{"formula": "HfO2 (amorphous, film, approximate)", "source": "experimental", "static permittivity": 20}
{"formula": "CaTiO3 (perovskite, 298 K)", "source": "experimental", "static permittivity": 200}
{"formula": "CaTi0.5(Mg0.3333Nb0.6667)0.5O3 (ceramic, microwave frequency)", "source": "experimental", "static permittivity": 54.3}
{"formula": "Al2O3 (film, anodic oxide film)", "source": "experimental", "static permittivity": 10}
{"formula": "LiF (static field, 298 K)", "source": "experimental", "static permittivity": 9.27}
{"formula": "CdS (P63mc, wurtzite, averaged)", "source": "experimental", "static permittivity": 8.5}
{"formula": "Pb(Zr0.95Ti0.05)O3 (ceramic, doped with 1 wt% Sb2O5, poled, 295 K)", "source": "experimental", "static permittivity": 280}
{"formula": "SnO2 (cassiterite, natural mineral, dielectric-liquid separation method)", "source": "experimental", "static permittivity": 14}
{"formula": "BaO (298 K)", "source": "experimental", "static permittivity": 37.4}
{"formula": "PbNb2O6 (ceramic, poled piezoelectric ceramic)", "source": "experimental", "static permittivity": 225}
{"formula": "Si3N4 (α)", "source": "experimental", "static permittivity": 9.4}
{"formula": "Ca0.12Sm0.12Li0.35Nd0.35TiO3 (ceramic, microwave)", "source": "experimental", "static permittivity": 106}
{"formula": "CaCO3 (calcite, along c)", "source": "experimental", "static permittivity": 8.03}
{"formula": "PbTi0.48Zr0.52O3 (ceramic, poled, constant strain (clamped), along a)", "source": "experimental", "static permittivity": 612}
{"formula": "Ca(Li0.267Nb0.533Ti0.2)O3 (ceramic, at 8 GHz, oxygen deficient)", "source": "experimental", "static permittivity": 40}
{"formula": "BaPr2Ti5O14 (ceramic, at 5 GHz)", "source": "experimental", "static permittivity": 84}
{"formula": "AlN (film, 298 K)", "source": "experimental", "static permittivity": 8.7}
{"formula": "Al2O3 (ceramic, alumina substrate, at 1 GHz)", "source": "experimental", "static permittivity": 10.1}
{"formula": "LiNbO3 (unclamped, congruent, doped 2.5 mol% ZrO2, along c, 298 K)", "source": "experimental", "static permittivity": 36}
{"formula": "SiO2 (amorphous, at 1 kHz, low-hydroxyl higher-alkali silica, 298 K)", "source": "experimental", "static permittivity": 3.95}
{"formula": "CdSe (6mm, constant stress, along c, 298 K)", "source": "experimental", "static permittivity": 10.6}
{"formula": "ZnS (bulk value)", "source": "experimental", "static permittivity": 8.3}
{"formula": "Pb(Zr0.52Ti0.48)O3 (film, perovskite, approximate value, 1.1 um film on soda lime glass)", "source": "experimental", "static permittivity": 1000}
{"formula": "CaCO3 (aragonite, at 75 cm wavelength, along a)", "source": "experimental", "static permittivity": 9.8}